Reported measurements

compound, source, melting point [°C]
Bi2(WO4)3, measured, 842
FeAs (Pnma), measured, 1030
"Eu8Ga16Ge30 (Pm-3n, type-I clathrate (β), congruent)", measured, 699
SiO2 (high quartz), measured, 1423